## Er3Fe5O12 (garnet, non-collinear)
Experimental results
magnetic order: ferrimagnetic

## Fe2Mo(CN)7(H2O)8
Experimental results
magnetic order: ferromagnetic

## Rh2NiGe
Experimental results
magnetic order: ferromagnetic

## Fe1.5Ti0.5O3 (ilmenohematite)
Experimental results
magnetic order: ferrimagnetic

## CrN (fourth type fcc order, alternating ferromagnetic [110] planes)
Experimental results
magnetic order: antiferromagnetic

## U3Sb4
Experimental results
magnetic order: ferromagnetic

## AgCrO2 (R-3m, modulated 120 degree structure, not fully three-dimensional)
Experimental results
magnetic order: antiferromagnetic

## CeCu2Si2 (tetragonal)
Experimental results
magnetic order: antiferromagnetic